Reported measurements

## Na2Mg3Al2Si8O22(OH)2 (C2/m, at 589 nm, glaucophane II, least principal value)
Experimental results
refractive index: 1.6

## K (film, at 546.1 nm, evaporated)
Experimental results
refractive index: 0.05

## YAlO3 (at 1064 nm, Nd-doped laser crystal, along a)
Experimental results
refractive index: 1.9

## K2Cr2O7 (at 589 nm, triclinic, middle principal value)
Experimental results
refractive index: 1.7

## Mg6Al2(OH)16CO3(H2O)4 (at 589 nm, manasseite, in the basal plane)
Experimental results
refractive index: 1.5

## GaP (F-43m, zincblende, 300 K)
Experimental results
refractive index: 3.4

## LiNbO3 (at 587.56 nm, congruent composition, Li/Nb = 0.946, along c)
Experimental results
refractive index: 2.2

## TiO2 (at 589 nm, in the basal plane)
Experimental results
refractive index: 2.6

## Hg2Br2 (in the basal plane)
Experimental results
refractive index: 2.1

## KAlSi3O8 (at 589 nm, orthoclase, single representative index)
Experimental results
refractive index: 1.5

## Mn3(AsO4)(OH)3(H2O) (at 589 nm, hemafibrite, greatest principal value)
Experimental results
refractive index: 1.9

## Mn3B7O13Cl (at 589 nm, middle principal value)
Experimental results
refractive index: 1.7

## Au (at 700 nm, bulk metal)
Experimental results
refractive index: 0.17

## Mn13SbSi2O24 (P31m, at 589 nm, långbanite, along c)
Experimental results
refractive index: 2.3

## K0.018Na0.167Ca0.815Al1.815Si2.185O8 (at 589 nm, plagioclase, natural, unheated, least principal value)
Experimental results
refractive index: 1.6

## H2UO2(SO4)2(H2O)5 (at 589 nm, least principal value)
Experimental results
refractive index: 1.6

## InSb (F-43m, zincblende, at photon energy near the band gap)
Experimental results
refractive index: 4

## Ca2SiO4(H2O) (at 589 nm, C2SH (A), least principal value)
Experimental results
refractive index: 1.6

## CaSO4 (Cmcm, at 486 nm, anhydrite, Fraunhofer F line, greatest principal value, 291 K)
Experimental results
refractive index: 1.6

## Al2O3 (at 589 nm, hexagonal, in the basal plane, 298 K)
Experimental results
refractive index: 1.8

## Mg0.032Fe1.968SiO4 (Pnma, at 589 nm, olivine, greatest principal value)
Experimental results
refractive index: 1.9

## (NH4)3H(SO4)2 (at 589 nm, letovicite, triclinic, least principal value)
Experimental results
refractive index: 1.5

## Al2O3 (at 589 nm, α, corundum, along c)
Experimental results
refractive index: 1.8

## H3Fe(CN)6 (middle principal value)
Experimental results
refractive index: 1.7

## Be3Al2Si6O18 (at 589 nm, beryl, mean index, golden variety)
Experimental results
refractive index: 1.6

## AlN (P63mc, wurtzite, infrared, 300 K)
Experimental results
refractive index: 2.1

## Mg3.5Al9Si1.5O20 (P21/c, at 589 nm, sapphirine, greatest principal value)
Experimental results
refractive index: 1.7

## SiO2 (amorphous, film, grown in 1 atm steam at 900 C)
Experimental results
refractive index: 1.5

## PbS (at 6000 nm)
Experimental results
refractive index: 4.2

## SrSO4 (at 656 nm, celestine, least principal value, 293 K)
Experimental results
refractive index: 1.6

## AlAs
Experimental results
refractive index: 3

## Sr4NaLiNb10O30 (at 633 nm, orthorhombic, middle principal value, 298 K)
Experimental results
refractive index: 2.3